Q: What Young's modulus has been measured for Ti (polycrystal, commercially pure, sintered, about 2% porosity)?
A: 95 GPa.

Task: give the experimental result for Be (commercial substrate grade).
Answer: Young's modulus 289 GPa

Q: What Young's modulus has been measured for Zr (polycrystal)?
A: 93.8 GPa.

Q: What Young's modulus has been measured for Ti (polycrystal, commercially pure, annealed sheet)?
A: 103 GPa.

Q: What Young's modulus has been measured for Li?
A: 11.5 GPa.

Q: What Young's modulus has been measured for MgO (Fm-3m, rock salt, along [111])?
A: 337 GPa.

Task: give the experimental result for Al (polycrystal, commercial-purity foil, above 99%).
Answer: Young's modulus 70.9 GPa

Task: give the experimental result for Cu (polycrystal, rolled and recrystallized, textured, along 45 deg to rolling direction).
Answer: Young's modulus 123 GPa

Q: What Young's modulus has been measured for Nd (hexagonal)?
A: 38 GPa.

Task: give the experimental result for Zn (polycrystal, rolled, 298 K).
Answer: Young's modulus 82 GPa

Task: give the experimental result for BN (ceramic, hexagonal, hot-pressed, parallel to pressing direction).
Answer: Young's modulus 75.8 GPa

Task: give the experimental result for Fe (industrial purity).
Answer: Young's modulus 205 GPa

Q: What Young's modulus has been measured for Al2O3 (R-3c, α (corundum, sapphire))?
A: 434 GPa.

Q: What Young's modulus has been measured for SiC (350 K)?
A: 428 GPa.

Q: What Young's modulus has been measured for AlN (P63mc, ceramic, wurtzite, hot-pressed, 1673 K)?
A: 275 GPa.

Task: give the experimental result for SiC (ceramic, β, pressureless-sintered dense commercial ceramic).
Answer: Young's modulus 392 GPa

Q: What Young's modulus has been measured for Au (298 K)?
A: 79.6 GPa.

Q: What Young's modulus has been measured for H2O (polycrystal, ice, dynamic, fresh-water ice, T is air temperature, 238 K)?
A: 10.9 GPa.

Task: give the experimental result for SiO2 (amorphous, approximate, silica glass).
Answer: Young's modulus 73 GPa

Q: What Young's modulus has been measured for Sm0.20Y0.80S (Fm-3m, NaCl type, along [100])?
A: 218.15 GPa.

Q: What Young's modulus has been measured for SiC (ceramic, sintered, bulk density 3140 kg/m3)?
A: 428 GPa.

Task: give the experimental result for Cd (polycrystal, hexagonal).
Answer: Young's modulus 49.98 GPa

Q: What Young's modulus has been measured for Rb?
A: 2.35 GPa.

Q: What Young's modulus has been measured for MgGa2O4 (Fd-3m, spinel, from measured stiffnesses, along [100], 295 K)?
A: 178 GPa.

Task: give the experimental result for Pb0.05Sn0.95Te (Fm-3m, NaCl type, along [100], 298 K).
Answer: Young's modulus 109 GPa

Q: What Young's modulus has been measured for AlN (reinforcement particles)?
A: 345 GPa.

Task: give the experimental result for Al2O3 (298 K).
Answer: Young's modulus 380 GPa

Task: give the experimental result for Al2O3 (ceramic, 99.5% alumina, >99% dense, unannealed baseline).
Answer: Young's modulus 367.3 GPa

Task: give the experimental result for Be (P63/mmc, hcp).
Answer: Young's modulus 313 GPa

Q: What Young's modulus has been measured for Cu0.53Ni0.47 (300 K)?
A: 172.37 GPa.

Task: give the experimental result for Mg (P63/mmc, hcp, 99.80% purity, 293 K).
Answer: Young's modulus 45 GPa

Q: What Young's modulus has been measured for Cr2AlC (polycrystal, hot-pressed, dense, possible trace Cr7C3, 298 K)?
A: 288 GPa.